Measured properties

formula, source, Vickers hardness [GPa]
Y3Al5O12 (ceramic), experimental, 15
"TiN (Fm-3m, rock salt)", experimental, 17
"OsB2 (Pmmn, (001) face, orthorhombic, RuB2 type, 60 g load)", experimental, 35
"BN (cubic, on a {111}-type face)", experimental, 70
MoC, experimental, 12
"Cu3Al2 (polycrystal, δ, 49 N load)", experimental, 6.1
SiC (ceramic), experimental, 27
Mg, experimental, 0.4
"SiC (ceramic, hot pressed SiC-N grade, 1 kg load)", experimental, 22
CuO, experimental, 1.8
"La (annealed, 293 K)", experimental, 0.36
"Sm (R-3m, α, as cast, 298 K)", experimental, 0.41